Experiment gives Co2SiO4 (Pnma, orthorhombic, for Co) an effective paramagnetic moment of 5.1 μB.
Experiment gives K3NiF6 (cubic, α-K3FeF6 type, for Ni, 90 K) an effective paramagnetic moment of 2.1 μB.
Experiment gives Er (Curie-Weiss fit above 195 K, for Er) an effective paramagnetic moment of 9.9 μB.
Experiments find that XeF6CrF4 (for Cr) has an effective paramagnetic moment of 2.8 μB.